When CsI (high-frequency electronic limit, n infinity) is measured, the refractive index is 1.743. Researchers measured TiO2 (P42/mnm, at 687 nm, rutile, in the basal plane) and found that its refractive index is 2.5469. Researchers measured Zn2SiO4 (at 589 nm, willemite, single value listed for anisotropic crystal) and found that its refractive index is 1.69. When NaAuCl4(H2O)2 (in the basal plane) is measured, the refractive index is 1.545. When Ca2Mn3Si3O12(OH) (at 589 nm, orientite, middle principal value) is measured, the refractive index is 1.777. When NaCl (at 656.3 nm, rock salt) is measured, the refractive index is 1.5407. When Ca2Fe(PO4)2(H2O)4 (P-1, at 589 nm, anapaite, middle principal value) is measured, the refractive index is 1.613. Researchers measured CdTe (polycrystal, at 4000 nm, 298 K) and found that its refractive index is 2.6971.